CaCO3 (at 33000 nm, calcite, along c) was studied experimentally, and its reflectance equals 50 %.
As measured, FeTiO3 (R-3, at 625 nm, ilmenite, mean over natural grains, unpolarised, in air) is found to have a reflectance of 18 %.
As measured, MnO2 (at 700 nm, pyrolusite, maximum) is found to have a reflectance of 28 %.
Cu3AsS4 (enargite, green light, middle principal value) was studied experimentally, and its reflectance equals 26 %.
Rh (film, at 800 nm, fresh thick layer) was studied experimentally, and its reflectance equals 83 %.
Cu (film, at 750 nm, freshly evaporated mirror coating) was studied experimentally, and its reflectance equals 98 %.
As measured, Ag (film, at 1500 nm, freshly evaporated mirror coating) is found to have a reflectance of 99 %.
As measured, FeAsS (P21/c, arsenopyrite, visible light) is found to have a reflectance of 54 %.
As measured, Au (specular, averaged over solar spectrum, new surface) is found to have a reflectance of 76 %.
As measured, Ta (at 400 nm, electron-beam melted, polished, rms roughness 0.19 um, 298 K) is found to have a reflectance of 41 %.
Cu2FeSnS4 (at 1000 nm, stannite, mean of natural samples, unpolarised light) was studied experimentally, and its reflectance equals 25 %.
Cu5FeS4 (at 600 nm, bornite) was studied experimentally, and its reflectance equals 26 %.